{"formula": "GdB6 (ceramic, lattice part, total minus Wiedemann-Franz electronic part, hot-pressed, 298 K)", "source": "measured", "thermal conductivity [W/(m K)]": 5.86}